## ZnO (for O, 1273 K)
Experimental results
diffusion coefficient: 2.21e-15 cm²/s

## Al2O3 (sapphire, for Cr, 1573 K)
Experimental results
diffusion coefficient: 2.94e-13 cm²/s

## Cu0.983In0.017 (intrinsic diffusion coefficient, for In, 1089 K)
Experimental results
diffusion coefficient: 1.1e-09 cm²/s

## CdS (approximate, temperature-independent region, isoconcentration experiment, for In, 573 to 723 K)
Experimental results
diffusion coefficient: 3e-14 cm²/s

## Fe (γ, dilute solid solution, for C, 1373 K)
Experimental results
diffusion coefficient: 6.3e-07 cm²/s

## Au (lattice diffusion, under electric current, for Ag, 1192 K)
Experimental results
diffusion coefficient: 3.18e-09 cm²/s

## LiNi0.5Mn0.2Co0.3O2 (layered, approximate, for Li, 333 K)
Experimental results
diffusion coefficient: 3e-08 cm²/s

## Cr (polycrystal, bcc, volume diffusion part, grain boundary part subtracted, for Cr, 2143 K)
Experimental results
diffusion coefficient: 3.36e-08 cm²/s